Laboratory data

Experiments find that KAlSiO4 (at 589 nm, kaliophilite, least principal value) has a refractive index of 1.5.
Experiment gives LiNbO3 (at 435.84 nm, congruently melting composition, along c, 293 K) a refractive index of 2.3.
Experiments find that SrTiO3 (at 486 nm) has a refractive index of 2.5.
Experiment gives Ba2NaNb5O15 (point group mm2, along a) a refractive index of 2.3.
Experiment gives Ca3Fe2(SiO4)3 (Ia-3d, andradite garnet, gemstone) a refractive index of 1.9.
Experiment gives Al2O3 (at 633 nm, trigonal, along c) a refractive index of 1.8.
Experiment gives MgO (at 8000 nm, Irtran 5 material, 293 K) a refractive index of 1.5.
Experiments find that Na2SiO3 (at 589 nm, greatest principal value) has a refractive index of 1.5.
Experiments find that BaAl2Si6O16(H2O)5 (P21/m, at 589 nm, Ba analog of brewsterite, natural, Italy, slightly impure, middle principal value) has a refractive index of 1.5.
Experiment gives Pt(NH2OH)2Cl2 (isomer with NH2OH trans to NH2OH, least principal value) a refractive index of 1.8.
Experiment gives Mg2SiO4 (at 589 nm, forsterite, mineral, 0-10 mol% fayalite, middle principal value) a refractive index of 1.7.
Experiments find that Ca3V10O28(H2O)17 (at 589 nm, pascoite, single listed index) has a refractive index of 1.8.